Laboratory data

As measured, Au (at 508 nm) is found to have a refractive index of 0.908.

As measured, Co2SiO4 (Imma, at 589 nm, beta (modified spinel), least principal value) is found to have a refractive index of 1.91.

As measured, KH2PO4 (at 690.7 nm, tetragonal, in the basal plane, 298 K) is found to have a refractive index of 1.5052.

As measured, ZnSe (film, at 633 nm) is found to have a refractive index of 2.541.